NH4ClO4 (at 486 nm, orthorhombic, least principal value) | lab-measured | refractive index 1.4865
KAlSi3O8 (P-1, microcline, mean of principal indices) | lab-measured | refractive index 1.525